CaCO3 (Pnma, aragonite, 298 K) was studied experimentally, and its standard entropy equals 21.56 cal/(mol K). As measured, MnTe2 (298.15 K) is found to have a standard entropy of 34.66 cal/(mol K). Fe2SiO4 (Pnma, fayalite, 298.15 K) was studied experimentally, and its standard entropy equals 35.45 cal/(mol K). As measured, Al4C3 (298 K) is found to have a standard entropy of 21.26 cal/(mol K). As measured, ZrBr2 (298 K) is found to have a standard entropy of 27.7 cal/(mol K). La(IO3)3 (298 K) was studied experimentally, and its standard entropy equals 62 cal/(mol K). As measured, KCl (298 K) is found to have a standard entropy of 19.9 cal/(mol K).